Q: What Debye temperature has been measured for Al (derived from average elastic wave velocity, elastic)?
A: 399 K.

Task: give the experimental result for Mo (Im-3m, bcc (β), calorimetric).
Answer: Debye temperature 470 K

Task: give the experimental result for MnBi (low-temperature phase (LTP), approximate, from 1.2-10 K heat capacity, calorimetric).
Answer: Debye temperature 145 K

Q: What Debye temperature has been measured for Cu (from liquid-helium-range heat capacity, calorimetric)?
A: 343 K.

Q: What Debye temperature has been measured for BaO (Fm-3m, rock salt, Hill average of single-crystal constants, elastic, 296 K)?
A: 297 K.

Task: give the experimental result for W (from heat capacity at T near the Debye temperature, calorimetric).
Answer: Debye temperature 310 K

Q: What Debye temperature has been measured for Al (from low-temperature specific heat, calorimetric)?
A: 426 K.

Q: What Debye temperature has been measured for UNiGa (calorimetric)?
A: 290 K.

Q: What Debye temperature has been measured for U (298 K)?
A: 300 K.

Task: give the experimental result for Nb0.96Ta0.04.
Answer: Debye temperature 272 K

Task: give the experimental result for Pt (high-temperature value, from half the Debye temperature up to it, calorimetric).
Answer: Debye temperature 225 K

Q: What Debye temperature has been measured for MgCu2 (Fd-3m, C15)?
A: 332 K.

Q: What Debye temperature has been measured for O2 (solid, from data near half the Debye temperature, calorimetric)?
A: 90 K.

Q: What Debye temperature has been measured for TaC0.994?
A: 572 K.

Task: give the experimental result for LiF (from elastic constants measured near 0 K, elastic).
Answer: Debye temperature 734 K

Task: give the experimental result for La (measured at about half the Debye temperature).
Answer: Debye temperature 142 K

Task: give the experimental result for CaWO4 (from elastic constants extrapolated to 0 K, counting 2 ions (Ca, WO4) per formula unit, elastic, 0 K).
Answer: Debye temperature 246.5 K

Task: give the experimental result for Ge (fitted where Cm = half of 3R, calorimetric).
Answer: Debye temperature 360 K

Q: What Debye temperature has been measured for Tl (from low-temperature heat capacity, calorimetric)?
A: 78.5 K.

Task: give the experimental result for Al (Fm-3m, fcc, low-temperature limit (T to 0 K), calorimetric).
Answer: Debye temperature 430 K

Task: give the experimental result for BaSnO3 (flux-grown, undoped, calorimetric).
Answer: Debye temperature 497 K

Q: What Debye temperature has been measured for I2 (fit at T near theta/2, calorimetric)?
A: 105 K.

Q: What Debye temperature has been measured for Sn (limit at 0 K, elastic)?
A: 201.4 K.

Task: give the experimental result for YBa2Cu3O7.
Answer: Debye temperature 383 K

Task: give the experimental result for PdH0.86 (calorimetric).
Answer: Debye temperature 270 K

Task: give the experimental result for AgInTe2 (I-42d, chalcopyrite, 0 K value, calorimetric).
Answer: Debye temperature 156 K

Task: give the experimental result for Ga (limit T to 0 K, calorimetric).
Answer: Debye temperature 325 K

Task: give the experimental result for CoSb3 (Im-3, skutterudite, 99.5% dense, elastic, 298 K).
Answer: Debye temperature 307 K

Task: give the experimental result for Ag (from low-temperature specific heat, calorimetric).
Answer: Debye temperature 225 K

Task: give the experimental result for Ta0.08Nb0.08Hf0.28Zr0.28Ti0.28 (calorimetric).
Answer: Debye temperature 184 K

Q: What Debye temperature has been measured for Ba0.6K0.4BiO3 (cubic perovskite, effective value at 90 K, approximate, calorimetric, 90 K)?
A: 380 K.

Q: What Debye temperature has been measured for Na (from specific heat near T = half the Debye temperature, calorimetric)?
A: 150 K.